Experimental results

## Se (for Fe, 490 K)
Measured results
diffusion prefactor D0: 1e-05 cm²/s